composition	unit cell (measured)
SrCl2 (Fm-3m, C1 (fluorite or antifluorite type))	a = 6.98 Å
La5B2C6 (P4, tetragonal)	a = 8.585 Å, c = 12.313 Å
Sr0.7Ca0.1La0.2Al0.6Ta0.4O3	a = 3.874 Å
KCr(SO4)2(H2O)12 (alum (H4_13))	a = 12.13 Å
ZrFe4Si2 (P42/mnm)	a = 7.004 Å, c = 3.755 Å
CdTe (cubic)	a = 6.477 Å
In0.104Ga0.896As (powder, layer removed from substrate, unstrained; composition derived from Vegard's law)	a = 5.696 Å
CaZrO3 (ceramic, orthorhombic, 0.5 mol% SiO2 added)	a = 5.59 Å, b = 5.762 Å, c = 8.015 Å